Measured properties

[lab-measured] SiO2 (at 589 nm, cristobalite, tetragonal (called β in source), along c): refractive index = 1.484
[lab-measured] Ca3(PO4)2 (at 589 nm, least principal value): refractive index = 1.588
[lab-measured] SiO2 (at 193.583 nm, α-quartz, in the basal plane, 291 K): refractive index = 1.66
[lab-measured] Y2O3 (film, at 550 nm, reactive low-voltage ion plated, unheated substrate): refractive index = 1.95
[lab-measured] FeCO3 (at 589 nm, siderite, least principal value): refractive index = 1.635
[lab-measured] Sn(TaO3)2 (at 589 nm, middle principal value): refractive index = 2.418
[lab-measured] AlN (P63mc, wurtzite, infrared, 300 K): refractive index = 2.15
[lab-measured] InP (at 746.9 nm, 524 K): refractive index = 3.4822
[lab-measured] MoSe2 (P63/mmc, at 630 nm, 2H): refractive index = 4.8
[lab-measured] Ge2S3 (amorphous, infrared): refractive index = 2.3
[lab-measured] KH2PO4 (greatest principal value): refractive index = 1.5095
[lab-measured] NiO (at 800 nm): refractive index = 2.35
[lab-measured] ZnSe (at 4000 nm): refractive index = 2.43
[lab-measured] BiVO4 (at 670 nm, mean index): refractive index = 2.45
[lab-measured] NaAl3(PO4)2(OH)4(H2O)2 (at 589 nm, wardite, greatest principal value): refractive index = 1.599
[lab-measured] ZnO (film, solar cell window layer): refractive index = 1.9
[lab-measured] Fe (red light): refractive index = 2.62
[lab-measured] CaAl2Si6O16(H2O)5 (P21, at 589 nm, goosecreekite, least principal value): refractive index = 1.495
[lab-measured] DyCl3(H2O)6 (at 589.3 nm, monoclinic, least principal value): refractive index = 1.574
[lab-measured] Na5Al3F14 (at 589 nm, chiolite, in the basal plane, 298 K): refractive index = 1.349
[lab-measured] ZnS (at 1000 nm): refractive index = 2.32
[lab-measured] SrF2 (at 589 nm, 8-coordinated Sr): refractive index = 1.435
[lab-measured] YVO4 (typical value, in the basal plane): refractive index = 1.96
[lab-measured] Ca3Si(OH)6(SO4)(CO3)(H2O)12 (at 589 nm, thaumasite, along c, 298 K): refractive index = 1.468
[lab-measured] CaMgB6O11(H2O)6 (P2/c, at 589 nm, hydroboracite, middle principal value): refractive index = 1.537
[lab-measured] Na2Mg4Mn12As2Si12O43(OH)6 (at 589 nm, johninnesite, least principal value): refractive index = 1.6742
[lab-measured] Mg1.86Fe0.14SiO4 (Pnma, at 589 nm, olivine, least principal value): refractive index = 1.65
[lab-measured] BaSO4 (powder, barytes, pigment, direction-averaged): refractive index = 1.64
[lab-measured] KCl (film, infrared): refractive index = 1.45
[lab-measured] CuO(UO3)(H2O)2 (at 589 nm, vandenbrandite): refractive index = 1.78
[lab-measured] NaCaAlF6(H2O) (C2/c, at 589 nm, pachnolite, middle principal value): refractive index = 1.413
[lab-measured] RbH2PO4 (in the basal plane): refractive index = 1.51